Values from experiment

formula	thermal conductivity (measured) [W/(cm K)]
Be (at 273 or 293 K)	1.8
CdTe (at the melting point)	0.013
CdTe (300 K)	0.06
Al2O3 (alumina substrate)	0.37
ZrN (ceramic, pressed and sintered, density 6.84 g/cm3, 1109.8 K)	0.12
InBi (tetragonal)	0.011
Mo (provisional value, 373.2 K)	1.4
GaP	0.8
B4C (rhombohedral)	0.35
C (amorphous, 373.2 K)	0.018
Au (99.999+% pure, recommended value, 100 K)	3.5
C (graphite, along c, 1000 K)	0.03
Bi2Se3	0.05
Np (provisional value, 300 K)	0.063
W (solid near melting point)	0.9
Y3Al5O12 (Nd-doped, 1.4e20 per cm3, 76 K)	0.79
H2O (ice, 273 K)	0.02
In (polycrystal, 350 K)	0.78
Mo2C (specimen found broken after test, 1344.3 K)	0.21
MgAl7O11.5 (Fd-3m, spinel, 190.52 K)	0.2
GaN (high-quality single crystal, 298 K)	2.1
Fe (purity at least 99.9%, 8 K)	5.8
Be3Al2Si6O18 (P6/mcc, beryl, golden beryl variety, along c, 357.7 K)	0.04
Al2O3 (specimen density and purity not shown, 423.2 K)	0.21
Sn (in the basal plane, 373.2 K)	0.7
AlSb	0.56
Fe (bcc, 298 K)	0.8
BeO (hexagonal, averaged over crystal directions, 810 K)	0.7
MgAl7O11.5 (Fd-3m, spinel, 126.47 K)	0.33
WC (specimen found cracked after test, 1102.6 K)	0.41
KH2AsO4 (tetragonal, along c, 300 K)	0.02
U (194 K)	0.26